When SiO2 (cristobalite (high)) is measured, the melting point is 1713 °C.